Values from experiment

In the laboratory, Be2SiO4 (S1_3 type) shows a unit cell of a = 12.46 Å, c = 8.24 Å.